Laboratory data

Si3N4 (298 K) by measurement -> Poisson's ratio 0.26
MgSiO3 (enstatite) by measurement -> Poisson's ratio 0.22
AgBr (treated as isotropic solid) by measurement -> Poisson's ratio 0.401
Cu (-S12/S11 from single-crystal compliances, along [100]) by measurement -> Poisson's ratio 0.416
Pb (fcc, tension along [100], derived from measured elastic constants, along [100], 298 K) by measurement -> Poisson's ratio 0.46
Al2O3 (sapphire) by measurement -> Poisson's ratio 0.22
Al2O3 (corundum) by measurement -> Poisson's ratio 0.24
Au ((100) face, in-plane ratio, from elastic compliances, along [100]) by measurement -> Poisson's ratio 0.459
Ga (pseudotetragonal, 273 K) by measurement -> Poisson's ratio 0.235
Cu3Sn (ε, orthorhombic) by measurement -> Poisson's ratio 0.3
KCl (Fm-3m, rock salt, Hill average of single-crystal elastic constants, 298 K) by measurement -> Poisson's ratio 0.28
TaC0.90 (polycrystal, 298 K) by measurement -> Poisson's ratio 0.152
Cu0.7Zn0.3 (yellow brass, nominal 70 Cu 30 Zn) by measurement -> Poisson's ratio 0.374
Al (fcc) by measurement -> Poisson's ratio 0.35
SiO2 (amorphous, fused quartz) by measurement -> Poisson's ratio 0.166
Mg57Cu34Nd9 (amorphous) by measurement -> Poisson's ratio 0.322
Ga2O3 (C2/m, β) by measurement -> Poisson's ratio 0.295
FeCO3 (R-3c, siderite) by measurement -> Poisson's ratio 0.32
Al (polycrystal, 873 K) by measurement -> Poisson's ratio 0.38
ZnF2 (P42/mnm, rutile, Hill average of single-crystal constants, 298 K) by measurement -> Poisson's ratio 0.341
CsI (polycrystal, cubic, polycrystalline average calculated from single-crystal elastic data, 293 K) by measurement -> Poisson's ratio 0.27
Ti3SiC2 by measurement -> Poisson's ratio 0.18
Al2O3 (ceramic, 99% alumina, sintered, not fully dense) by measurement -> Poisson's ratio 0.21
Ge (300 K) by measurement -> Poisson's ratio 0.273